Experimental results

Researchers measured Cr1.01Sb and found that its Néel temperature is 713 K. When ErAl is measured, the Néel temperature is 10 K. When Au48.1Mn51.9 is measured, the Néel temperature is 500 K. When YbFe2O4 is measured, the Néel temperature is 200 K. Researchers measured YbCl3 and found that its Néel temperature is 0.6 K. Researchers measured Na2MnFeF7 and found that its Néel temperature is 97 K. Researchers measured TbRhIn5 (tetragonal) and found that its Néel temperature is 45.5 K. Researchers measured Sr2IrO4 and found that its Néel temperature is 240 K.